Zr0.75Nb0.25B2 is a metal (Eg = 0 eV). With a band gap of about 2.72 eV, Pb₃Nb₂O₈ is a semiconductor.